Values from experiment

## NaAlSi3O8
Measured results
melting point: 1100 °C